In the laboratory, AgCl (printed as n_e) shows a refractive index of 2.07.
In the laboratory, Si (mid-infrared) shows a refractive index of 3.42.